| formula | diffusion prefactor D0 [cm²/s], lab-measured |
|---|---|
| U (for Mn, 1060 to 1212 K) | 0.000181 |
| Ta (D/Ta = 0.038, for D) | 0.00046 |
| Pb0.95Sn0.05 (for Ag) | 0.048 |
| Pd (Fm-3m, fcc, for H) | 0.015 |
| Si (substitutional Au, for Au, 973 to 1573 K) | 0.0028 |
| Cu2O (constant oxygen pressure 135 torr, includes defect formation enthalpy, for O) | 0.0065 |
| Ge (trace concentration, for Sb, 1110 to 1173 K) | 10 |
| Ge (for Ag, 1043 to 1193 K) | 0.04 |
| Ni0.98Al0.02 (disordered Ni-rich solid solution, interdiffusion, Boltzmann-Matano, for Al) | 0.133 |
| Ti (beta, first of two exponential terms, for P, 1218 to 1873 K) | 0.0036 |
| Fe0.86V0.14 (polycrystal, for V, 1273 to 1723 K) | 2.12 |
| Fe (Fm-3m, γ, fcc, for Fe, 1273 to 1573 K) | 0.44 |
| Ni (polycrystal, for Fe, 1258 to 1578 K) | 9.21 |
| U (Im-3m, γ, bcc, for U, 1080 to 1342 K) | 0.0012 |
| Si (interstitial mechanism term, dominant above 900 C, for Si) | 2175.4 |
| Fe (Im-3m, polycrystal, α, for Sb, 1073 to 1173 K) | 1100 |